Measured properties

Ag (Fm-3m, fcc) by measurement -> unit cell a = 4.08 Å
LiF (Fm-3m, NaCl type) by measurement -> unit cell a = 4.03 Å